Experimental results

Q: What defect level above the valence band has been measured for SiC (P63mc, 4H, acceptor, hexagonal site, for Al)?
A: 191 meV.

Task: give the experimental result for GaAs (acceptor, for Cd).
Answer: defect level above the valence band 35 meV